Laboratory data

CsCl (298 K) by measurement -> formation enthalpy -433.3 kJ/mol
ThBr4(H2O)10 (298 K) by measurement -> formation enthalpy -4066 kJ/mol